Experimental results

Q: What zone-centre TO phonon has been measured for AlN (P63mc, wurtzite, E1, 298 K)?
A: 671.6 cm⁻¹.

Q: What zone-centre TO phonon has been measured for AgCl (Fm-3m, NaCl type)?
A: 103 cm⁻¹.

Q: What zone-centre TO phonon has been measured for CdTe0.9Se0.1 (local mode of Se, not main mode, 293 K)?
A: 172.2 cm⁻¹.

Q: What zone-centre TO phonon has been measured for AlSb?
A: 318.8 cm⁻¹.